Reported measurements

Task: give the experimental result for Sb (at 10000 nm, along c).
Answer: extinction coefficient 7.4673

Q: What extinction coefficient has been measured for Zn (at 550 nm)?
A: 3.71.

Q: What extinction coefficient has been measured for Os (polycrystal, at 12398 nm)?
A: 50.23.

Task: give the experimental result for Hf (at 476.8 nm, in the basal plane).
Answer: extinction coefficient 3.22

Task: give the experimental result for ZnS (at 121.6 nm).
Answer: extinction coefficient 1

Task: give the experimental result for Si (at 458 nm).
Answer: extinction coefficient 0.096

Task: give the experimental result for Ag (film, at 10000 nm, evaporated).
Answer: extinction coefficient 60.7

Task: give the experimental result for Au (film, at 550 nm, indicative, varies with preparation).
Answer: extinction coefficient 2.324

Task: give the experimental result for Mn (at 4762 nm).
Answer: extinction coefficient 6.7

Q: What extinction coefficient has been measured for Os (at 488 nm)?
A: 2.6.

Q: What extinction coefficient has been measured for Pt (film, at 640 nm, 44 nm thin film, from fit to measured reflection absorbances)?
A: 3.29.

Task: give the experimental result for Cu (at 405 nm, bulk).
Answer: extinction coefficient 2.289

Q: What extinction coefficient has been measured for CrSi2 (film, at 590.4 nm, polycrystalline film)?
A: 2.262.

Task: give the experimental result for Au (at 10000 nm).
Answer: extinction coefficient 72

Task: give the experimental result for Si (at 400 nm).
Answer: extinction coefficient 0.37

Q: What extinction coefficient has been measured for WSi2 (I4/mmm, at 400 nm, C11b, in the basal plane)?
A: 2.817.